{"formula": "Fe0.942Si0.058 (3 wt% Si, 298 K)", "source": "experimental", "magnetic anisotropy constant [MJ/m³]": 0.036}
{"formula": "Mn0.57Ni0.20Fe2.23O4 (K1, 290 K)", "source": "experimental", "magnetic anisotropy constant [MJ/m³]": -0.0028}
{"formula": "Ni (K1, cubic magnetocrystalline)", "source": "experimental", "magnetic anisotropy constant [MJ/m³]": -0.0057}
{"formula": "Ni (K1, 298 K)", "source": "experimental", "magnetic anisotropy constant [MJ/m³]": -0.0051}
{"formula": "SrFe12O19 (P63/mmc, magnetoplumbite (M-type), K1, uniaxial, easy axis c, 293 K)", "source": "experimental", "magnetic anisotropy constant [MJ/m³]": 0.35}
{"formula": "Fe3Al (Fm-3m, D03, ordered, 300 K)", "source": "experimental", "magnetic anisotropy constant [MJ/m³]": -0.008}
{"formula": "CrO2 (film, K1, 200 nm epitaxial film on TiO2, strained, 298 K)", "source": "experimental", "magnetic anisotropy constant [MJ/m³]": 0.019}
{"formula": "Mn0.747Fe2.241O4 (290 K)", "source": "experimental", "magnetic anisotropy constant [MJ/m³]": 0.00049}
{"formula": "Fe0.38Pt0.62 (P4/mmm, film, L1_0, uniaxial Ku, partially ordered (S = 0.6), sputtered on MgO at 300 C)", "source": "experimental", "magnetic anisotropy constant [MJ/m³]": 1.8}
{"formula": "BaFe12O19 (M-type, magnetoplumbite, K1, uniaxial along c axis)", "source": "experimental", "magnetic anisotropy constant [MJ/m³]": 0.32}
{"formula": "Mn0.98Fe1.86O4 (cubic ferrite, 77 K)", "source": "experimental", "magnetic anisotropy constant [MJ/m³]": -0.0233}
{"formula": "Mg0.94Fe2.06O4 (high saturation magnetisation sample, 298 K)", "source": "experimental", "magnetic anisotropy constant [MJ/m³]": -0.0042}
{"formula": "Co0.765Cr0.235 (film, perpendicular uniaxial constant, demagnetisation excluded)", "source": "experimental", "magnetic anisotropy constant [MJ/m³]": 0.0974}
{"formula": "NdFe11TiN (I4/mmm, ThMn12 type, 298 K)", "source": "experimental", "magnetic anisotropy constant [MJ/m³]": 6.7}
{"formula": "BaFe12O19 (P63/mmc, magnetoplumbite, 298 K)", "source": "experimental", "magnetic anisotropy constant [MJ/m³]": 0.325}
{"formula": "Mg0.75Mn0.53Fe1.71O3.96 (Fd-3m, spinel, K1, 198 K)", "source": "experimental", "magnetic anisotropy constant [MJ/m³]": -0.01045}
{"formula": "Mn0.20Ni0.40Fe2.40O4 (K1, 290 K)", "source": "experimental", "magnetic anisotropy constant [MJ/m³]": -0.0045}
{"formula": "Dy (hcp, 4.2 K)", "source": "experimental", "magnetic anisotropy constant [MJ/m³]": -44}
{"formula": "Li0.5Fe2.5O4 (spinel, varies with cation ordering)", "source": "experimental", "magnetic anisotropy constant [MJ/m³]": -0.0083}
{"formula": "NiO (antiferromagnet, extrapolated to 0 K, 0 K)", "source": "experimental", "magnetic anisotropy constant [MJ/m³]": 0.496}
{"formula": "Fe0.5Ni0.5 (K1, 573 K)", "source": "experimental", "magnetic anisotropy constant [MJ/m³]": 0.0018}
{"formula": "Co0.25Pt0.75 (film, disordered fcc, perpendicular anisotropy energy, (111)-textured 200 Å-class film grown at 200 °C on Pt underlayer)", "source": "experimental", "magnetic anisotropy constant [MJ/m³]": 0.25}
{"formula": "Fe16N2 (tetragonal, 298 K)", "source": "experimental", "magnetic anisotropy constant [MJ/m³]": 1.6}
{"formula": "MgFe2O4 (K1, 88 K)", "source": "experimental", "magnetic anisotropy constant [MJ/m³]": -0.015}
{"formula": "Zn0.48Fe2.52O4 (K1, 90 K)", "source": "experimental", "magnetic anisotropy constant [MJ/m³]": -0.0153}
{"formula": "Co (hcp, uniaxial Ku1, 298 K)", "source": "experimental", "magnetic anisotropy constant [MJ/m³]": 0.41}
{"formula": "Ni0.9592Cr0.0408 (K1, 77 K)", "source": "experimental", "magnetic anisotropy constant [MJ/m³]": -0.0065}
{"formula": "GdCo5 (K1)", "source": "experimental", "magnetic anisotropy constant [MJ/m³]": 4.7}
{"formula": "NiFe2O4 (spinel, K1, 293 K)", "source": "experimental", "magnetic anisotropy constant [MJ/m³]": -0.0051}
{"formula": "Pr2Fe14B (P42/mnm, 300 K)", "source": "experimental", "magnetic anisotropy constant [MJ/m³]": 5.4}
{"formula": "Fe2.44Ti0.56O4 (Fd-3m, spinel, K1, 298 K)", "source": "experimental", "magnetic anisotropy constant [MJ/m³]": -0.007}
{"formula": "SrFe12O19 (M-type hexagonal ferrite, 298 K)", "source": "experimental", "magnetic anisotropy constant [MJ/m³]": 0.35}